Laboratory data

GaN (P63mc, film, wurtzite, A gap, strain-free value, spectroscopic ellipsometry, 298 K) | experimental | band gap 3.45 eV
Cu2HgGeS4 (high-temperature orthorhombic) | experimental | band gap 1.6 eV
InP (direct) | experimental | band gap 1.36 eV
K2Cd3Te4 (orthorhombic) | experimental | band gap 2.26 eV
CdO (indirect, thermoreflectance, 100 K) | experimental | band gap 0.84 eV
NaI (at zone centre, hydrogenic extrapolation of exciton lines, exciton series limit, 85 K) | experimental | band gap 5.86 eV
Si (linear extrapolation to 0 K from high-temperature intrinsic carrier concentration, Hall coefficient and conductivity, 0 K) | experimental | band gap 1.21 eV
InAs (direct, mainly room-temperature values) | experimental | band gap 0.36 eV
(KNbO3)0.75(BiFeO3)0.25 | experimental | band gap 2.75 eV
C (film, graphene, epitaxial trilayer on SiC, substrate-induced gap) | experimental | band gap 0.07 eV
CsCdInTe3 | experimental | band gap 1.78 eV
Ga0.1In0.9P (direct, absorption, 300 K) | experimental | band gap 1.4 eV